Laboratory data

Researchers measured KAl2(AlSi3O10)(OH)2 (muscovite, natural mineral, perpendicular to cleavage plane, along c) and found that its thermal conductivity is 0.57 W/(m K).
Researchers measured C (Fd-3m, diamond, 300 K) and found that its thermal conductivity is 1350 W/(m K).